| composition | refractive index, measured |
|---|---|
| CdS (P63mc, wurtzite, 298 K) | 2.5 |
| InP (at 1600 nm) | 3.1 |
| GdF3 (film, at 193 nm, depends on deposition conditions) | 1.7 |
| CaC2 (at 589 nm, tetragonal, single value given for uniaxial crystal) | 1.8 |
| K2Ni(SO4)2(H2O)6 (at 656 nm, middle principal value) | 1.5 |
| C (Fd-3m, at 589 nm, diamond, yellow light) | 2.4 |
| ZnTe (at 10600 nm, cubic) | 2.7 |
| MgAl2O4 (Fd-3m, at 589 nm, spinel, natural gem, average) | 1.7 |